Values from experiment

composition	piezoelectric coefficient d31 (measured) [pC/N]
PbZr0.52Ti0.48O3 (bulk)	-93.5
ZnO	-5.1
PbTi0.3724Zr0.5194V0.0882Cd0.01W0.01O3 (ceramic, poled)	-75
PbZr0.62Ti0.38O3 (ceramic, sintered in oxygen, poled at 4 MV/m)	-33
PbTi0.48Zr0.52O3 (ceramic, poled ceramic)	-93.5
PbZr0.48Ti0.52O3 (film, magnitude only, sign not given; unipolar pulse poled at 100 V, morphotropic boundary composition)	95
BaTiO3 (orthorhombic, engineered-domain crystal poled along [001]c, maximum versus temperature, along [001], 273 K)	-280
Ba0.92Ca0.08TiO3 (ceramic, poled ceramic, printed as magnitude, 298 K)	-58
LiGaO2 (mm2)	-2.9
BaTiO3 (293 K)	-37
PbZr0.55Ti0.45O3 (ceramic, poled)	-36.7
LiNbO3 (R3c)	-1
PbZn0.3067Nb0.6133Ti0.08O3	-1455
PbMn0.02Nb0.04Zr0.423Ti0.517O3 (film, tetragonal perovskite, approximate, effective transverse coefficient, c-axis single-crystal film on MgO)	-121
PbMg0.2467Nb0.4933Ti0.26O3 ((110) plate, DC poled along thickness)	-1320
LiIO3 (α, hexagonal)	3.5
Na0.5Bi4.5Ti4O15 (ceramic, 0.1 Mn-doped, ordinarily fired)	-3.49
LiTaO3 (corundum, 298 K)	-3
Pb(Zn0.3333Nb0.6667)0.93Ti0.07O3 ([001]-poled, multidomain, effective 4mm symmetry, 298 K)	-1204
PbMg0.24Nb0.48Ti0.28O3 (PMN-28%PT, orthorhombic-type constants)	420
ZnO	-4.7
BaTiO3 (ceramic, tetragonal, 298 K)	-79.1
ZnS (hexagonal 6mm)	-1.13
GaN (film, effective, converse effect)	-1.4